Values from experiment

Measurements on RuO4 (yellow modification) yield a melting point of 25 °C.
By experiment, one obtains for Ca2SiO4 (α, hexagonal) a melting point of 2130 °C.
Measurements on P4S3 yield a melting point of 172 °C.
By experiment, one obtains for Se (gray (hexagonal)) a melting point of 220 °C.